| composition | bulk modulus [GPa], measured |
|---|---|
| HoBa2Cu3O7 (powder, oxygen content 7-δ) | 167 |
| PbMoO4 (I41/a, from elastic constants) | 71 |
| Al (293 K) | 75.5 |
| LiTaO3 (trigonal, adiabatic, Hill average of single-crystal elastic constants, 298 K) | 126.36 |
| Fe (measurement temperature between 1 and 300 K) | 168.3 |
| BaF2 (Fm-3m, fluorite) | 57 |
| Cr (293 K) | 160.3 |
| Ge | 77.9 |
| Ti (isothermal, 100 K) | 109.4 |
| MgF2 (P42/mnm, rutile, adiabatic, Hill average from single-crystal constants, 298 K) | 100.99 |
| InP (4-coordinate) | 76 |
| KAl3Si3O10(OH)2 (muscovite) | 61.5 |